Experiment gives Ti6Ni16Ge7 (Fm-3m, Mg6Cu16Si7 type) a unit cell of a = 11.47 Å.
Experiments find that SrLaGaO4 (I4/mmm, K2NiF4 type) has a unit cell of a = 3.843 Å, c = 12.68 Å.
Experiments find that FeSb2 (loellingite, 298 K) has a unit cell of b = 6.538 Å.
Experiment gives Pb2Cu5(UO2)2(SeO3)6(OH)6(H2O)2 (demesmaekerite) a unit cell of c = 5.639 Å.